Task: give the experimental result for UO2 (ceramic, 3-10% porosity, 373 K).
Answer: thermal conductivity 8.37 W/(m K)

Q: What thermal conductivity has been measured for Sn (polycrystal, pure, cast, 173 K)?
A: 73.7 W/(m K).

Task: give the experimental result for Cu (electrolytic, pure, 93 K).
Answer: thermal conductivity 488.46 W/(m K)

Task: give the experimental result for VN (293 K).
Answer: thermal conductivity 11.3 W/(m K)

Q: What thermal conductivity has been measured for Y3Al5O12 (Ia-3d, ceramic, garnet, Nd-doped, about 1 at.%, 873 K)?
A: 4.6 W/(m K).

Task: give the experimental result for SiO2 (amorphous, fused silica, 1273 K).
Answer: thermal conductivity 2.51 W/(m K)

Q: What thermal conductivity has been measured for Cu (300 K)?
A: 397.8 W/(m K).

Q: What thermal conductivity has been measured for NaCl (artificial crystal, 343 K)?
A: 5.44 W/(m K).

Q: What thermal conductivity has been measured for SiC (F-43m, polycrystal, β, CVD, average of many lots)?
A: 306 W/(m K).

Q: What thermal conductivity has been measured for C (diamond, type I, 273 K)?
A: 1000 W/(m K).

Q: What thermal conductivity has been measured for Al (99.99% purity, 293 K)?
A: 238.4 W/(m K).

Task: give the experimental result for Nd3S4 (100 K).
Answer: thermal conductivity 1.3 W/(m K)